Reported measurements

GdFe4As12 (Im-3, polycrystal, filled skutterudite, Curie-Weiss fit above 150 K, for Gd) | experimental | effective paramagnetic moment 8.09 μB
TiCl3 (value at 300 K, reduced by Ti-Ti interactions, for Ti, 300 K) | experimental | effective paramagnetic moment 1.31 μB
Dy (P63/mmc, hcp, for Dy) | experimental | effective paramagnetic moment 10.67 μB
GdAl2 (Fd-3m, C15, for Gd) | experimental | effective paramagnetic moment 7.92 μB
CsCoCl3 (for Co, along c) | experimental | effective paramagnetic moment 6.14 μB
KMoF6 (at room temperature, for Mo, 298 K) | experimental | effective paramagnetic moment 1.24 μB
K2Mo(NCS)6 (for Mo) | experimental | effective paramagnetic moment 3.02 μB
YCo3B2 (Curie-Weiss fit above 350 K, for Co) | experimental | effective paramagnetic moment 1.34 μB
EuNiGe3 (I4mm, polycrystal, BaNiSn3 type, for Eu) | experimental | effective paramagnetic moment 7.7 μB
NdRhPb (P-62m, ZrNiAl type, for Nd, along c) | experimental | effective paramagnetic moment 3.78 μB
CePt5 (P6/mmm, CaCu5 type, for Ce) | experimental | effective paramagnetic moment 2.48 μB
Fe0.88Co0.12Si | experimental | effective paramagnetic moment 0.94 μB
FeGe (P6/mmm, CoSn type (B35), for Fe) | experimental | effective paramagnetic moment 3.1 μB
VBr3 (for V) | experimental | effective paramagnetic moment 2.72 μB
TbNi2Si2 (for Tb) | experimental | effective paramagnetic moment 9.93 μB
CePdIn (P-62m, Fe2P type, Curie-Weiss fit above 100 K, same along a and c, for Ce) | experimental | effective paramagnetic moment 2.61 μB